Values from experiment

When FeH0.5 (298 K) is measured, the formation enthalpy is 4.99 kJ/mol. When Bi2O3 is measured, the formation enthalpy is -573.9 kJ/mol. Researchers measured K2ReCl6 (298 K) and found that its formation enthalpy is -1310.4 kJ/mol. When Fe3Si is measured, the formation enthalpy is -94.13 kJ/mol. Researchers measured NaVO3 (monoclinic, 298 K) and found that its formation enthalpy is -1191.6 kJ/mol. Researchers measured ZrSiO4 (zircon, 298 K) and found that its formation enthalpy is -2031.5 kJ/mol. Researchers measured Co2Si and found that its formation enthalpy is -115.4 kJ/mol. Researchers measured Al0.49Cu0.51 (η2, 298 K) and found that its formation enthalpy is -20 kJ/mol. When CaSiO3 (α, 298 K) is measured, the formation enthalpy is -1631.8 kJ/mol. Researchers measured SrO (298 K) and found that its formation enthalpy is -603 kJ/mol. When CaSO3 (298 K) is measured, the formation enthalpy is -1159.4 kJ/mol. Researchers measured ZrBr4 (298 K) and found that its formation enthalpy is -803 kJ/mol. When CdBr2 (298 K) is measured, the formation enthalpy is -314 kJ/mol. Researchers measured CdCl2 (R-3m, C19, 298.15 K) and found that its formation enthalpy is -391.5 kJ/mol. When Dy2(SeO3)3(H2O)8 (amorphous, amorphous precipitate, assigned composition, 298.15 K) is measured, the formation enthalpy is -5158 kJ/mol. When ZnSb (rhombic, 298 K) is measured, the formation enthalpy is -19 kJ/mol. When FeS2 (298 K) is measured, the formation enthalpy is -177.9 kJ/mol. Researchers measured Zn3(PO4)2 (298 K) and found that its formation enthalpy is -2892 kJ/mol. When KAl3Si3O10(OH)2 (298.15 K) is measured, the formation enthalpy is -5976.7 kJ/mol. Researchers measured HgO (Pnma, montroydite (red), 298.15 K) and found that its formation enthalpy is -90.84 kJ/mol. When UO2(IO3)2 (298.15 K) is measured, the formation enthalpy is -1461.3 kJ/mol. When WCl5 (monoclinic) is measured, the formation enthalpy is -518 kJ/mol. Researchers measured BaBr2(H2O)2 (monoclinic) and found that its formation enthalpy is -1356 kJ/mol. When W2B (tetragonal, 298 K) is measured, the formation enthalpy is -66.9 kJ/mol. When EuO (cubic, 298 K) is measured, the formation enthalpy is -592 kJ/mol. Researchers measured Ca10(PO4)6(OH)2 (hydroxylapatite, natural, 298 K) and found that its formation enthalpy is -13477 kJ/mol. Researchers measured Bi2U (298 K) and found that its formation enthalpy is -102 kJ/mol. When SiC (P63mc, 4H) is measured, the formation enthalpy is -66.6 kJ/mol. Researchers measured Pu2C3 (298 K) and found that its formation enthalpy is -149.4 kJ/mol. When ZnI2 (298 K) is measured, the formation enthalpy is -208 kJ/mol. When (MgSO3)3(NH4)2SO3(H2O)18 (298 K) is measured, the formation enthalpy is -9325 kJ/mol. Researchers measured KAlSi3O8 (sanidine, 298 K) and found that its formation enthalpy is -3964.9 kJ/mol.